Measured properties

- ZnS (polycrystal, DC, 298 K): static permittivity (measured) 8.7
- NH3 (solid, solid, below melting point, 194 K): static permittivity (measured) 4.83
- BN (ceramic, hexagonal, hot-pressed, at 5 GHz, read from curve): static permittivity (measured) 4.78
- SnO2 (at 10 kHz-10 GHz, along c, 298 K): static permittivity (measured) 9
- Al6Si2O13 (ceramic, mullite): static permittivity (measured) 5
- CaCO3 (calcite): static permittivity (measured) 7.4
- TiO2 (film, anatase, DC): static permittivity (measured) 31
- K0.8Na0.2NbO3 (orthorhombic, clamped, poled along [001]C, multidomain, along c, 298 K): static permittivity (measured) 141
- Li2.12Mg3ZrO6 (ceramic, at microwave frequency, nominal composition with excess Li): static permittivity (measured) 12.8
- PbZr0.245Ti0.385Mg0.125Nb0.25O3 (ceramic, poled, eps33 at constant stress): static permittivity (measured) 2406
- Bi0.5Na0.5Ti0.95Mn0.05O3 (film, perovskite, at 100 kHz, sol-gel film on LaNiO3/Si, some pores, 298 K): static permittivity (measured) 314
- Pb0.975Sr0.02Ag0.005Zr0.52205Ti0.46295Nb0.015O3 (ceramic, poled, eps33 at constant stress): static permittivity (measured) 2080